Experiment gives Ba (Im-3m, bcc, standard enthalpy of atomisation, 298 K) a cohesive energy of 180 kJ/mol. Experiment gives Au (heat of sublimation) a cohesive energy of 368 kJ/mol. Experiment gives Sb (heat of sublimation) a cohesive energy of 267.3 kJ/mol. Experiment gives Cs (Im-3m, bcc, enthalpy of sublimation, 293.15 K) a cohesive energy of 78.7 kJ/mol. Experiment gives W (enthalpy of atomization) a cohesive energy of 849 kJ/mol. Experiments find that La (hexagonal, standard enthalpy of atomization at 298 K, 298 K) has a cohesive energy of 430.9 kJ/mol. Experiments find that SiO2 (cristobalite) has a cohesive energy of 1845 kJ/mol. Experiment gives Sr (0 K) a cohesive energy of 164 kJ/mol.